Reported measurements

By experiment, one obtains for BP (F-43m, zincblende, 298 K) a zone-centre TO phonon of 799 cm⁻¹.